In the laboratory, Co2TiSn (Fm-3m, L2_1) shows a Curie-Weiss temperature of 376 K.